Values from experiment

Bi2Ti2O7 (Fd-3m, powder, pyrochlore, 2p3/2, C 1s at 284.68 eV, for Ti) was studied experimentally, and its core-level binding energy equals 458.08 eV.
As measured, Si (2p, n-type, relative to Fermi level, for Si) is found to have a core-level binding energy of 99.9 eV.
As measured, Cr2O3 (Cr 2p3/2, bulk standard, referenced to Si 2p of silica gel at 103.3 eV, for Cr) is found to have a core-level binding energy of 576.59 eV.
As measured, NaF (2p, relative to vacuum, charging corrected, for Na) is found to have a core-level binding energy of 35.5 eV.
As measured, Mo (2s, for Mo) is found to have a core-level binding energy of 2867.2 eV.
Os (5s, for Os) was studied experimentally, and its core-level binding energy equals 84 eV.
Ni (film, Ni 2p3/2, metallic component at corroded Ni-20%Cu surface, for Ni) was studied experimentally, and its core-level binding energy equals 852.4 eV.
In2Se3 (3d3/2, for In) was studied experimentally, and its core-level binding energy equals 452.6 eV.
As measured, Si (Si 2p, for Si) is found to have a core-level binding energy of 99.45 eV.
As measured, MgFe2O4 (spinel, 2p1/2, sample contains hematite impurity, for Fe) is found to have a core-level binding energy of 726.2 eV.
As measured, Cu (2p3/2, for Cu) is found to have a core-level binding energy of 932.8 eV.
Bi2Sr2Ca2Cu3O10 (film, 2223, 4f7/2, magnetron cosputtered film, for Bi) was studied experimentally, and its core-level binding energy equals 158.1 eV.
As measured, SrF2 (3d3/2, for Sr) is found to have a core-level binding energy of 135 eV.
KAl3Si3O10(OH)2 (muscovite, Si 2p, approximate nominal value, charge compensated in UHV, for Si) was studied experimentally, and its core-level binding energy equals 102.4 eV.
As measured, BeO (O 1s, for O) is found to have a core-level binding energy of 530.8 eV.
As measured, TiO2 (I41/amd, film, anatase, 2p3/2, for Ti) is found to have a core-level binding energy of 458.9 eV.
As measured, Pb (5s, for Pb) is found to have a core-level binding energy of 148 eV.
As measured, W (M4, for W) is found to have a core-level binding energy of 1872 eV.
As measured, Ho (4d5/2, for Ho) is found to have a core-level binding energy of 160 eV.
HfO2 (film, monoclinic, 4f5/2, C 1s at 284.6 eV, for Hf) was studied experimentally, and its core-level binding energy equals 18.95 eV.
As measured, LiFePO4 (Pnma, powder, olivine, 2p1/2, carbon-coated, 1.2577% Al impurity, for P) is found to have a core-level binding energy of 134.96 eV.
As measured, Ta (M5, for Ta) is found to have a core-level binding energy of 1735 eV.
TiO2 (film, O 1s, lattice oxygen; mostly anatase film with some amorphous content, for O) was studied experimentally, and its core-level binding energy equals 529.9 eV.
Mn (2p3/2, for Mn) was studied experimentally, and its core-level binding energy equals 639.4 eV.